[measured] CaC2 (Pa-3, CaC2-IV, cubic, high-temperature phase, above 450 C): unit cell = a = 5.889 Å
[measured] Cu2GeSe3 (monoclinic): unit cell = a = 23.56 Å
[measured] Fe3C (orthorhombic): unit cell = a = 4.52 Å, b = 5.09 Å, c = 6.74 Å
[measured] Cu3Ge: unit cell = a = 2.64 Å, c = 4.21 Å
[measured] AlC4B24 (oC58): unit cell = a = 5.69 Å, b = 8.88 Å, c = 9.1 Å
[measured] SrCoO2.5 (brownmillerite (orthorhombic)): unit cell = a = 5.456 Å, b = 15.664 Å, c = 5.556 Å
[measured] Sm5Fe2B6 (R-3m, 298 K): unit cell = a = 5.437 Å, c = 23.76 Å
[measured] PrBa2Cu2.7Al0.3O7 (ceramic, oxygen content 7-δ): unit cell = a = 3.912 Å, b = 3.915 Å, c = 11.701 Å
[measured] La0.8Ca0.2Cr0.78Co0.1Cu0.12O3 (powder, orthorhombic perovskite): unit cell = a = 5.459 Å, b = 7.724 Å, c = 5.466 Å
[measured] Pm (hexagonal): unit cell = a = 3.65 Å, c = 11.65 Å
[measured] RbN3 (body-centred tetragonal): unit cell = a = 6.36 Å
[measured] Li2ZnGeS4 (α, orthorhombic, alternative smaller cell, axes permuted): unit cell = a = 7.83 Å, b = 6.53 Å, c = 6.21 Å
[measured] Cu2MnSiS4 (orthorhombic): unit cell = a = 7.543 Å
[measured] Nd6Al3.33Se14 (hexagonal Ce6Al3.33S14 type): unit cell = a = 10.23 Å, c = 6.19 Å
[measured] Mo2N (powder, cubic γ): unit cell = a = 4.163 Å
[measured] Lu: unit cell = a = 3.516 Å
[measured] UBe13 (Fm-3c, powder, NaZn13 type, 175 K): unit cell = a = 10.254 Å
[measured] Co21Zr2B6 (Fm-3m, Cr23C6 type (tau)): unit cell = a = 10.597 Å
[measured] Zn(CN)2 (Pn-3m, anticuprite): unit cell = a = 5.905 Å
[measured] Ni2FeS4 (cubic): unit cell = a = 9.464 Å
[measured] LaGaO3 (perovskite (E2_1), indexed as cubic perovskite type): unit cell = a = 3.9 Å
[measured] Os (P63/mmc, hcp): unit cell = a = 2.734 Å, c = 4.32 Å
[measured] CsCl (Pm-3m, CsCl type, 298 K): unit cell = a = 4.1 Å
[measured] PrSi (FeB type): unit cell = a = 8.24 Å, b = 3.941 Å, c = 5.92 Å
[measured] Ag7SnS5Br (cubic): unit cell = a = 10.768 Å
[measured] Cu2GeTe3 (orthorhombic): unit cell = a = 12.641 Å, b = 4.212 Å, c = 5.926 Å
[measured] Tm(Ti0.5Mo0.5)O4 (I41/a, scheelite): unit cell = a = 5.06 Å, c = 11.011 Å
[measured] Pb(Fe0.5Nb0.5)O3 (perovskite): unit cell = a = 4.017 Å
[measured] LiNbO3: unit cell = a = 5.149 Å, c = 13.863 Å
[measured] Th (Im-3m, β, bcc, high-temperature phase, stable above 1673 K): unit cell = a = 4.11 Å
[measured] SiO2 (powder, low quartz): unit cell = a = 4.92 Å, c = 5.42 Å
[measured] Sr(Mg0.5W0.5)O3 ((NH4)3FeF6 type): unit cell = a = 7.9 Å